formula, source, bulk modulus [GPa]
"UO2 (Fm-3m, fluorite)", lab-measured, 230
"Fe2SiO4 (Fd-3m, ahrensite, adiabatic)", lab-measured, 200
"Mg1.75SiH0.5O4 (wadsleyite, hydrous; K0' fixed at 4)", lab-measured, 153
"Al4SiO8 (Pbam, mullite, derived from single-crystal elastic constants, 298 K)", lab-measured, 167.5
"EuBa2Cu3O6.5 (minority-phase crystallite, oxygen deficiency about 0.5)", lab-measured, 176
"Sr (isothermal, 298 K)", lab-measured, 11.6
"NaI (Fm-3m, NaCl structure, Murnaghan fit to 45 kbar)", lab-measured, 15.1
"Xe (solid, from data up to 2 GPa, 0 K)", lab-measured, 3.65